{"formula": "Rb2TeBr6 (congruent)", "source": "experimental", "melting point [°C]": 653}
{"formula": "Re", "source": "experimental", "melting point [°C]": 3200}
{"formula": "GaP (under 30 atm equilibrium vapour pressure)", "source": "experimental", "melting point [°C]": 1460}
{"formula": "CeN", "source": "experimental", "melting point [°C]": 2580}